Reported measurements

| composition | refractive index, experimental |
|---|---|
| Mn7(AsO4)2(OH)8 (P21/c, at 687 nm, allactite, middle principal value) | 1.7704 |
| CaMnSiO4 (Pnma, at 589 nm, glaucochroite, greatest principal value) | 1.736 |
| BiVO4 (Pbcn, at 671 nm, pucherite, greatest principal value) | 2.51 |
| AsS (at 545 nm, realgar, least principal value, 298 K) | 2.584 |
| SiO2 (at 589 nm, low tridymite, least principal value) | 1.469 |
| CaZn2Si2O7(H2O) (at 589 nm, junitoite, middle principal value) | 1.664 |
| CsEr(SO4)2(H2O)4 (P21/c, at 665 nm, greatest principal value) | 1.556 |
| NaAlSi2O6 (C2/c, at 589 nm, jadeite, natural, about 91% jadeite, greatest principal value) | 1.669 |
| GaP (F-43m, at 344 nm, zinc-blende) | 5.19 |
| SiO2 (at 400 nm, quartz, read from a plotted curve, in the basal plane) | 1.556 |
| KFeSi2O6 (at 589 nm, Fe-leucite, pseudo-isometric, mean index) | 1.619 |
| Cu (at 500 nm) | 1.031 |
| Mg(BO2)(OH) (at 589 nm, szaibelyite, least principal value) | 1.575 |
| AgCl (at 434 nm) | 2.1314 |
| InP (approximate) | 3.1 |
| SiO2 (at 4000 nm, quartz, in the basal plane, 295 K) | 1.466 |
| Sr5(VO4)3F (at 589 nm, middle principal value) | 1.8576 |
| Na2CO3 (at 589 nm, middle principal value, 298 K) | 1.535 |
| BN (polycrystal, at 149900 nm, hexagonal, pyrolytic BN, zero porosity, at 2 THz, ordinary, in the basal plane) | 2.307 |
| RbH2PO4 (at 589 nm, in the basal plane) | 1.5078 |
| LiF | 1.4 |
| Te (at 10600 nm, along [100]) | 4.8 |
| NaAlSi3O8 (at 589 nm, high-temperature albite, least principal value) | 1.527 |
| Fe2O3 (at 589 nm) | 3.04 |
| SiO2 (amorphous, at 500 nm, fused silica, Corning 7940, 298 K) | 1.46 |
| SiC (P63mc, at 671 nm, 4H, along c) | 2.6874 |
| CoSO4(H2O)4 (at 589 nm, aplowite, least principal value) | 1.528 |
| Al (at 1060 nm) | 1.2 |
| AgI (at 589 nm, iodyrite, along c) | 2.22 |
| Rh (at 1500 nm, bulk) | 3.1 |
| K2GeF6 (at 589 nm, along c) | 1.381 |
| Na2B4O5(OH)4(H2O)3 (at 589 nm, tincalconite, in the basal plane) | 1.46 |